Task: give the experimental result for CaLaBaCu2.97Fe0.03O7.
Answer: superconducting temperature 74 K

Task: give the experimental result for HgBa2CuO4 (P4/mmm, tetragonal, oxygen-rich, O4+delta).
Answer: superconducting temperature 98 K

Q: What superconducting temperature has been measured for Nb3Sn0.6Sb0.4 (Pm-3n, Cr3Si type)?
A: 16 K.

Q: What superconducting temperature has been measured for C4CsBi0.55 (β, stage 1)?
A: 2.3 K.